Experimental results

[lab-measured] WS2 (A exciton transition energy, exciton binding not added, 300 K): smallest direct gap = 2.0 eV
[lab-measured] In6Se7 (monoclinic): smallest direct gap = 0.86 eV